{"formula": "SiO2 (quartz, left-hand quartz, crystal axes)", "source": "measured", "piezoelectric coefficient e11 [C/m²]": 0.171}